{"formula": "Pd (fcc, 293 K)", "source": "experimental", "linear thermal expansion coefficient [10⁻⁶/K]": 12.4}
{"formula": "NaCl", "source": "experimental", "linear thermal expansion coefficient [10⁻⁶/K]": 38.9}
{"formula": "ThO2 (2273 to 2573 K)", "source": "experimental", "linear thermal expansion coefficient [10⁻⁶/K]": 13.3}
{"formula": "MgO (473 K)", "source": "experimental", "linear thermal expansion coefficient [10⁻⁶/K]": 12}